composition & method & density [g/cm³] \\
\hline
K2PdCl4 (298 K) & experiment & 2.67 \\